Values from experiment

Task: give the experimental result for K0.9Ba0.1Al1.1Si2.9O8 (at 589 nm, hyalophane, natural mineral, Cn10, middle principal value).
Answer: refractive index 1.53

Task: give the experimental result for SrS2O6(H2O)4 (at 672 nm, rhombohedral, in the basal plane).
Answer: refractive index 1.526

Q: What refractive index has been measured for SiO2 (P41212, at 589 nm, low-cristobalite, synthetic, mean index, white light, 298 K)?
A: 1.485.

Q: What refractive index has been measured for CaNdAl3O7 (at 589 nm, melilite, along c)?
A: 1.753.

Task: give the experimental result for ZnO (at 532 nm).
Answer: refractive index 1.9

Q: What refractive index has been measured for K2Si2O5?
A: 1.502.

Q: What refractive index has been measured for H2O (ice, average over visible range)?
A: 1.31.

Q: What refractive index has been measured for KAl7(NO3)4Cl2(OH)16(H2O)8 (at 589 nm, sveite, least principal value)?
A: 1.501.

Q: What refractive index has been measured for Cu (film, at 550 nm, indicative, varies with preparation)?
A: 0.67.

Task: give the experimental result for Pb(UO2)2(PO4)2(H2O)8 (at 589 nm, in the basal plane).
Answer: refractive index 1.626

Q: What refractive index has been measured for SiO2 (amorphous, fused silica, nominal value for infrared window)?
A: 1.46.

Task: give the experimental result for CdS (P63mc, at 2000 nm, wurtzite).
Answer: refractive index 2.3

Q: What refractive index has been measured for PbZr0.52Ti0.48O3 (film, polycrystalline sputtered film, composition of target)?
A: 2.36.

Q: What refractive index has been measured for Si3N4 (amorphous, at 248 nm)?
A: 2.278.

Task: give the experimental result for CuAl4(SO4)(OH)12(H2O)3 (at 589 nm, chalcoalumite, least principal value).
Answer: refractive index 1.523

Q: What refractive index has been measured for RbCl (at 300 nm, cubic)?
A: 1.549.

Task: give the experimental result for Cr (at 488 nm).
Answer: refractive index 2.37

Q: What refractive index has been measured for GaAs?
A: 3.47.

Task: give the experimental result for SiO2 (at 2000 nm, α-quartz, in the basal plane).
Answer: refractive index 1.5209

Task: give the experimental result for Na2Fe(SO4)2(H2O)4 (at 589 nm, middle principal value).
Answer: refractive index 1.513

Q: What refractive index has been measured for K3NaFeCl6 (at 589 nm, rinneite)?
A: 1.589.

Task: give the experimental result for PbCl2 (Pnma, at 671 nm, cotunnite, middle principal value).
Answer: refractive index 2.1922

Q: What refractive index has been measured for Al2SiO5 (sillimanite, single value for birefringent crystal)?
A: 1.65.

Task: give the experimental result for Cs2Cr2O7 (at 589 nm, triclinic).
Answer: refractive index 1.95

Task: give the experimental result for AlAs (near the band-gap wavelength).
Answer: refractive index 3.18

Task: give the experimental result for RbV(SO4)2(H2O)12 (cubic alum, green light).
Answer: refractive index 1.4758

Task: give the experimental result for Ba2CaMgAl2F14 (at 589 nm, usovite, middle principal value).
Answer: refractive index 1.442

Task: give the experimental result for VO2.
Answer: refractive index 2.59

Q: What refractive index has been measured for TiO2 (at 589 nm, orthorhombic, greatest principal value, 298 K)?
A: 2.741.

Q: What refractive index has been measured for K3AlF6 (at 589 nm)?
A: 1.377.

Task: give the experimental result for FeOHSO4(H2O)2 (at 589 nm, greatest principal value).
Answer: refractive index 1.749

Task: give the experimental result for NaBSi3O8 (at 589 nm, reedmergnerite, middle principal value).
Answer: refractive index 1.565